Values from experiment

## ThC (Fm-3m, NaCl type)
Measured results
standard entropy: 58 J/(mol K)

## LiF (298.15 K)
Measured results
standard entropy: 35.65 J/(mol K)

## VN (298 K)
Measured results
standard entropy: 37.28 J/(mol K)

## Fe(VO3)2 (298 K)
Measured results
standard entropy: 197 J/(mol K)

## MnS (green, 298 K)
Measured results
standard entropy: 78.2 J/(mol K)

## WO2 (monoclinic)
Measured results
standard entropy: 50 J/(mol K)

## Nd3Se4 (298.15 K)
Measured results
standard entropy: 359.6 J/(mol K)

## Ca6Al2(SO4)3(OH)12(H2O)26 (ettringite, 298 K)
Measured results
standard entropy: 1900 J/(mol K)

## KIO3 (298 K)
Measured results
standard entropy: 151.5 J/(mol K)

## MnCl2(H2O)4 (monoclinic, 298 K)
Measured results
standard entropy: 317 J/(mol K)

## Ca2Mg5Si8O22(OH)2 (tremolite, 298.15 K)
Measured results
standard entropy: 545 J/(mol K)

## NaCa2Mg4Al3Si6O22(OH)2 (pargasite, 298 K)
Measured results
standard entropy: 582 J/(mol K)

## SiO2 (quartz, 298 K)
Measured results
standard entropy: 41.5 J/(mol K)

## Al2SiO5 (sillimanite, 298 K)
Measured results
standard entropy: 95.4 J/(mol K)

## Fe4N (298 K)
Measured results
standard entropy: 156.66 J/(mol K)

## Ru (α, 298 K)
Measured results
standard entropy: 28.5 J/(mol K)

## NaAlSi3O8 (analbite, 298.15 K)
Measured results
standard entropy: 226.4 J/(mol K)

## SiO2 (low quartz (α), 298 K)
Measured results
standard entropy: 41.46 J/(mol K)

## CaAl12O19 (hibonite, 298 K)
Measured results
standard entropy: 388.91 J/(mol K)

## Mg7Si8O22(OH)2 (Pnma, anthophyllite, 298 K)
Measured results
standard entropy: 535.19 J/(mol K)

## NaCN (cubic, 298 K)
Measured results
standard entropy: 118 J/(mol K)

## Hg2Cl2 (calomel, 298 K)
Measured results
standard entropy: 195.7 J/(mol K)

## NbN (298 K)
Measured results
standard entropy: 43.83 J/(mol K)

## In2Te (orthorhombic, 298 K)
Measured results
standard entropy: 156.9 J/(mol K)

## Be (hexagonal)
Measured results
standard entropy: 10 J/(mol K)

## Cr2N (298.15 K)
Measured results
standard entropy: 64 J/(mol K)

## Ba(IO3)2 (298.15 K)
Measured results
standard entropy: 249.4 J/(mol K)

## Ba2SiO4 (298 K)
Measured results
standard entropy: 176.1 J/(mol K)

## TaCl5 (298 K)
Measured results
standard entropy: 233.92 J/(mol K)

## NH4NO3 (Pmmn, G0_11 orthorhombic, 298 K)
Measured results
standard entropy: 150.6 J/(mol K)

## CaAl2Si3O10(H2O)3 (scolecite, 298.15 K)
Measured results
standard entropy: 367.42 J/(mol K)

## BeO (298 K)
Measured results
standard entropy: 13.8 J/(mol K)